By experiment, one obtains for K4Sr21Nb54O158 (tetragonal tungsten bronze, single domain, at 15 kHz, along c, 295 K) a static permittivity of 1000.

Measurements on Mg1.8Ni0.2Al4Si5O18 (ceramic, at microwave frequency) yield a static permittivity of 6.1.

Measurements on NaCl (ceramic, microwave frequency, cold sintered with deionized water) yield a static permittivity of 5.55.

Measurements on LiNbO3 (trigonal 3m, unclamped, along c) yield a static permittivity of 32.

Measurements on PbTiO3 (tetragonal perovskite, constant stress, along a, 298 K) yield a static permittivity of 210.

By experiment, one obtains for MgF2 (film, evaporated film) a static permittivity of 5.5.

By experiment, one obtains for H2O (P63/mmc, ice Ih, 193.15 K) a static permittivity of 136.6.

Measurements on CdS (P63mc, wurtzite, along c) yield a static permittivity of 9.12.